composition & method & superconducting temperature [K] \\
\hline
La1.85Ca0.15CuO4 (ceramic) & experiment & 22 \\
URu2Si2 (tetragonal) & experiment & 1.28 \\
TlBa2Ca2Cu3O9 (Tl1223) & experiment & 122 \\
Nd1.84Ce0.16CuO4 (maximum Tc, oxygen content 4-y) & experiment & 25 \\
Sn & experiment & 3.8 \\
NbC0.83 (disordered carbon vacancies) & experiment & 2.1 \\
Nb0.965O0.035 (oxygen in solid solution) & experiment & 6.13 \\
Tc & experiment & 7.8 \\
Cr2Ru (P42/mnm, D8_b) & experiment & 2.02 \\
Nb (unshocked specimen) & experiment & 9.18 \\
W51C37Ga12 (amorphous, film, focused-ion-beam-induced deposit, approximate value) & experiment & 5.5 \\
HgBa2Ca2Cu3O10 & experiment & 136 \\
AuTl & experiment & 1.92 \\
Pd7P3 (rhombohedral, high-temperature) & experiment & 1 \\
V3Si (Pm-3n, film, A-15, approximate, ion beam mixed V-Si multilayer, annealed) & experiment & 16 \\
Ni0.264Zr0.536Ti0.20 (amorphous) & experiment & 2.6 \\
Fe0.1Zr0.9 (A3) & experiment & 1 \\
Ag0.44Hg0.56 (Hume-Rothery phase (D8_1,2 or 3), complex cubic) & experiment & 0.64 \\
SmO0.7F0.3FeAs & experiment & 54.6 \\
Rh0.04Ti0.96 (cubic) & experiment & 2 \\
ZrRe2 (P63/mmc, C14) & experiment & 6.4 \\
MoTe2 (Td, exfoliated trilayer) & experiment & 0.5 \\
Ta0.285Nb0.285Hf0.1433Zr0.1433Ti0.1433 (film, bcc, magnetron sputtered, 600-950 nm thick) & experiment & 6.76 \\
LaRu4P12 (skutterudite) & experiment & 7 \\
Nb3Al (Pm-3n, A15, highest reported value) & experiment & 18.8 \\
SrTiO3 (perovskite) & experiment & 0.55 \\
Re0.25W0.75 (Im-3m, A2) & experiment & 4.6 \\
Bi0.26Tl0.74 (cubic, disordered) & experiment & 4.4 \\
MgB2 (film, best films, transition width 0.5 K) & experiment & 35 \\
ErMo6S8 (Chevrel) & experiment & 2.2 \\
La1.85Sr0.15CuO4 (ceramic) & experiment & 39 \\
Ga (orthorhombic, zero magnetic field) & experiment & 1.103 \\